Laboratory data

Experiment gives Mn(PO2F2)2 (powder) a melting point of 184 °C.

Experiment gives USn3 (incongruent, peritectic decomposition) a melting point of 1350 °C.

Experiment gives Pu3Pb (incongruent) a melting point of 896 °C.

Experiment gives Li3ThF7 (congruent) a melting point of 573 °C.

Experiments find that Cu4NiSi2S7 (congruent) has a melting point of 954 °C.

Experiment gives Al2O3 (R-3c, ruby, doped with 0.05% Cr) a melting point of 2050 °C.

Experiment gives Y4Al2O9 (monoclinic YAM) a melting point of 2020 °C.

Experiments find that Tb (β bcc) has a melting point of 1356 °C.

Experiment gives RbPbBP2O8 (tetragonal, congruent) a melting point of 750 °C.

Experiments find that AlB12 (α, tetragonal) has a melting point of 2162 °C.

Experiment gives Ni3Sn (incongruent) a melting point of 1174 °C.

Experiments find that PCl4F has a melting point of 177 °C.

Experiment gives Ni3Sn4 a melting point of 798 °C.

Experiment gives LiCl a melting point of 620 °C.

Experiments find that K3MoCl6 (congruent) has a melting point of 873 °C.

Experiment gives CdSnS3 (incongruent; compound's existence disputed) a melting point of 685 °C.